[experimental] Au (Fm-3m, fcc, from unit cell): density = 19.285 g/cm³
[experimental] MnSO4(H2O)1 (szmikite, given as specific gravity): density = 2.87 g/cm³
[experimental] Mg3.5Al9Si1.5O20 (P21/c, sapphirine): density = 3.493 g/cm³
[experimental] La2(SO4)3(H2O)9: density = 2.84 g/cm³
[experimental] MnTiF6 (powder, VF3 type): density = 3.09 g/cm³
[experimental] CuS2 (Pa-3, pyrite type): density = 4.24 g/cm³
[experimental] Se (trigonal (point group 32)): density = 4.79 g/cm³
[experimental] LiAlSi2O6 (C2/c, spodumene, specific gravity, natural gem-quality mineral): density = 3.18 g/cm³
[experimental] SrFe12O19: density = 5.11 g/cm³
[experimental] CaWO4 (I41/a, scheelite, from specific gravity): density = 6.1 g/cm³
[experimental] P2S5 (printed as specific gravity, 293 K): density = 2.03 g/cm³
[experimental] Ta (technically pure, 298 K): density = 16.525 g/cm³
[experimental] Al2(SO4)3(H2O)18 (given as specific gravity, 290 K): density = 1.69 g/cm³
[experimental] KBa2I5 (Eu-doped): density = 4.52 g/cm³
[experimental] BaSn(PO4)2 (C2/m, X-ray density, 298 K): density = 4.369 g/cm³
[experimental] SiO2 (quartz, approximate): density = 2.6 g/cm³